UIr2 (Fd-3m, MgCu2 type) | measured | unit cell a = 7.49 Å
Ba6.63Si46 (Pm-3n, type I clathrate, after evacuation at 527 C) | measured | unit cell a = 10.27 Å